[experimental] Al2O3 (polycrystal, FP alumina fiber, approximate value, 298 K): Young's modulus = 405 GPa